| composition | transition pressure [kbar], measured |
|---|---|
| Sb (density change) | 85 |
| BaRuO3 (9R, to 4H, approximate, 1273 K) | 15 |
| P (R-3m, black, rhombohedral A7, to cubic black phosphorus, reversible) | 111 |
| GaAs (increasing pressure) | 193 |